Laboratory data

Task: give the experimental result for Ca(UO2)(SeO3)2.
Answer: unit cell a = 5.55 Å, b = 6.641 Å, c = 11.013 Å

Task: give the experimental result for RbHSO4 (paraelectric, monoclinic, 298 K).
Answer: unit cell a = 14.36 Å, b = 4.62 Å, c = 14.81 Å

Q: What unit cell has been measured for LiI (Fm-3m, rock salt)?
A: a = 6.06 Å.

Task: give the experimental result for Y2Co7B3 (P6/mmm, 298 K).
Answer: unit cell c = 12.88 Å